Measured properties

formula, source, electron mass [m_e]
"CdTe (band mass, corrected for polaron coupling)", lab-measured, 0.088